composition & method & linear thermal expansion coefficient [10⁻⁶/K] \\
\hline
Al2O3 (polycrystal, 298 to 1273 K) & experiment & 8.2 \\